Measured properties

composition	pressure derivative of the bulk modulus (measured)
Mg (isothermal)	4.8
Pt (Vinet fit, 300 K)	5.48
MgAl2O4 (Fd-3m, spinel, adiabatic)	4.9
Cu (isothermal, 298 K)	5.8
BaWO4	3.5
ThP	5
B (β, fit to 31 GPa)	4.2
Fe (P63/mmc, ϵ (hcp), equation-of-state fit extrapolated to zero pressure, where hcp phase is unstable)	5.3
SiO2 (P42/mnm, stishovite, 298 K)	1.7
Te	8.4
CuLaO2 (R-3m, powder, delafossite, rhombohedral)	4.8
DyMnO3 (Pnma, orthorhombic, Birch-Murnaghan fit)	1.6
Nb	4.06
SrO (powder, isothermal)	4.4
ErS	5.4
LiBr	5.68
C60 (sc, orientationally ordered, extrapolated to zero pressure from the high-pressure sc phase, 298 K)	12.3
CaMgSi2O6 (diopside)	4.8
MgAl2O4 (adiabatic bulk modulus, 298 K)	4.3
H2 (solid, 4 K)	7.3
Al2O3 (R-3c, corundum (α), ruby, 0.05 mol% Cr3+, to 50 GPa, 300 K)	5
CsI (Pm-3m, CsCl type, isothermal modulus, 286 K)	5.53
B4C (ceramic, isentropic, ultrasonic to 2.1 GPa, 298 K)	4.26
Fe0.950Ni0.050 (α (bcc))	4.2
MgO (Fm-3m, rock salt, isothermal, from single-crystal elastic constants, 300 K)	3.87
Au (Rydberg-Vinet fit, updated ruby pressure scale, 300 K)	6.04
Cr2SiO4	8.3
BaF2 (Fm-3m, frankdicksonite, adiabatic modulus)	5.05
Ta (Im-3m, bcc, Vinet fit, Ar pressure medium)	3.58
NaBr	5.44
GaAs (adiabatic, 298 K)	4.49
MgO (Fm-3m, periclase, isothermal)	4.1